compound, source, saturation magnetisation [T]
Co (293 K), experimental, 1.787
"Pr2Fe14B (tetragonal, 4.2 K)", experimental, 1.84
"Fe3O4 (film, 10 K)", experimental, 0.478
"Ba3Co1.5Fe24.5O41 (Z-type hexagonal ferrite, 293 K)", experimental, 0.352
"Fe0.65Co0.35 (approximate, composition nominal 35% Co, 298 K)", experimental, 2.45
"Mn0.4Mg0.6Fe2O4 (ceramic, sintered, density 4.43 g/cm3)", experimental, 0.29
Fe2O3 (γ (maghemite)), experimental, 0.44
"Sm0.85Tm2.15Fe5O12 (Ia-3d, film, garnet, epitaxial film, 0.87 um thick)", experimental, 0.1378
"Y3Ga0.6In0.48Fe3.92O12 (garnet, 293 K)", experimental, 0.095
"Y3Fe5O12 (ceramic, garnet, 298 K)", experimental, 0.178
Fe78Si10B12 (amorphous), experimental, 1.56
Fe85B10Zr5 (amorphous), experimental, 1.04
"FeF3 (weak net magnetisation of antiferromagnet, 300 K)", experimental, 0.004
"MnAlGe (tetragonal, 298 K)", experimental, 0.369
Lu2Fe14B (298 K), experimental, 1.13
"Y3Fe5O12 (Ia-3d, ceramic, garnet, commercial microwave garnet)", experimental, 0.175
"Fe2.4Ti0.6O4 (Fd-3m, inverse spinel, approximate, 298 K)", experimental, 0.157
Gd2Fe14B (293 K), experimental, 0.893
Fe16N2 (298 K), experimental, 2.41
"Fe0.65Co0.35 (saturation induction, approximate composition)", experimental, 2.45
"Tm3Fe5O12 (Ia-3d, garnet, 300 K)", experimental, 0.11
"Gd16Fe16Ni68 (amorphous, film, extrapolated to zero field, Gd sublattice dominant, 4.2 K)", experimental, 0.6
Fe0.942Si0.058 (3Si-Fe wt%), experimental, 2.03
"Fe22Ni78 (saturation flux density, quasi-static, 300 K)", experimental, 1.08
Fe5Si3, experimental, 0.75
"Y3Fe5O12 (Ia-3d, garnet, 298 K)", experimental, 0.17
"CrAs (F-43m, zincblende)", experimental, 0.704
"Fe7S8 (pyrrhotite, approximate, 298 K)", experimental, 0.101
Ba3Fe32O49 (293 K), experimental, 0.503
Ni0.799Fe0.170Mo0.031, experimental, 0.79
"Fe0.57Mn0.43 (film, body-centred tetragonal, strained 1.3 nm layers in superlattice with Ir(100), 300 K)", experimental, 0.503
Mn0.5Zn0.5Fe2O4 (ceramic), experimental, 0.25